Laboratory data

Cr5Si3 (film, from parallel-resistor fit to resistivity curve, resistivity) by measurement -> Debye temperature 502 K
La (P63/mmc, dhcp, calorimetric) by measurement -> Debye temperature 152 K
Fe (from second-order Doppler shift, mean-square velocity, 78 to 293 K) by measurement -> Debye temperature 421 K
Ba8In15.3Si1.6Ge29.1 (type-I clathrate, calorimetric) by measurement -> Debye temperature 203 K
Ir ((100) face, effective bulk value, high-energy LEED limit, diffraction) by measurement -> Debye temperature 285 K
Be (high-temperature value, from about a third of theta to theta, resistivity) by measurement -> Debye temperature 1240 K
Hg (solid, low-temperature limit, calorimetric) by measurement -> Debye temperature 72 K
LaAl2 (calorimetric) by measurement -> Debye temperature 331 K
W (bcc) by measurement -> Debye temperature 310 K
Ba0.6K0.4BiO3 (polycrystal, cubic perovskite, low-temperature limit, from T^3 term, calorimetric) by measurement -> Debye temperature 324 K
SiC (298 K) by measurement -> Debye temperature 1200 K
Pb (value used to scale measured specific heat to Debye curve) by measurement -> Debye temperature 88 K
F2 (solid, valid for 0 to 15 K, calorimetric) by measurement -> Debye temperature 78 K
Zr0.5Nb0.5 by measurement -> Debye temperature 238 K
HfC (Fm-3m, NaCl type, diffraction, 298 K) by measurement -> Debye temperature 461 K
Ag (fit to specific heat near half the Debye temperature, calorimetric) by measurement -> Debye temperature 215 K
V (calorimetric) by measurement -> Debye temperature 398 K
La1.85Sr0.15CuO4 (from T^3 term, calorimetric) by measurement -> Debye temperature 450 K
NaCl (from room-temperature elastic constants, elastic, 298 K) by measurement -> Debye temperature 302 K
Al63Cu24Fe13 (icosahedral quasicrystal, approximate) by measurement -> Debye temperature 540 K
V3Si (Pm-3n, A15, approximate) by measurement -> Debye temperature 420 K
CuCl (cubic) by measurement -> Debye temperature 179 K
LiBr (Fm-3m, rock salt, Hill average of room-temperature elastic constants, elastic, 300 K) by measurement -> Debye temperature 247.8 K
Cr (limit as T approaches 0 K) by measurement -> Debye temperature 630 K